Q: What Schottky barrier for electrons has been measured for ZnSe (n-type, highest reported value, with Sb, 300 K)?
A: 1.34 eV.

Q: What Schottky barrier for electrons has been measured for Si (n-type; average where reported values spread, with Ni, 300 K)?
A: 0.74 eV.

Q: What Schottky barrier for electrons has been measured for GaN ((-12-10) face, UHV-cleaved surface, with Au)?
A: 1.56 eV.

Q: What Schottky barrier for electrons has been measured for In0.1Ga0.9N (film, 6e+17 carriers per cm³, n-type, contact annealed at 400 C, with Ir)?
A: 0.86 eV.